compound & method & unit cell \\
\hline
Pr (Im-3m, β (bcc), high-temperature phase, stable above 798 C) & experiment & a = 4.13 Å \\